When TiSi2 (orthorhombic, 298 K) is measured, the standard entropy is 61.1 J/(mol K).
Researchers measured Al2O3 (α) and found that its standard entropy is 50.92 J/(mol K).
When Sb2O4 (Pna21, 298 K) is measured, the standard entropy is 126.8 J/(mol K).
When NaCl (298.15 K) is measured, the standard entropy is 72.15 J/(mol K).
When NaCl (Fm-3m, halite, 298 K) is measured, the standard entropy is 72.5 J/(mol K).
Researchers measured BeS (298 K) and found that its standard entropy is 31 J/(mol K).
Researchers measured TiS2 (298.15 K) and found that its standard entropy is 78.4 J/(mol K).
When Cr2O3 (298 K) is measured, the standard entropy is 81.224 J/(mol K).
When As2Se3 (P21/c, monoclinic, 298.15 K) is measured, the standard entropy is 194.6 J/(mol K).
When La2O3 (trigonal) is measured, the standard entropy is 127 J/(mol K).
Researchers measured MgCO3 (magnesite, 298.15 K) and found that its standard entropy is 65.69 J/(mol K).
When Ag2Te (298.15 K) is measured, the standard entropy is 153.6 J/(mol K).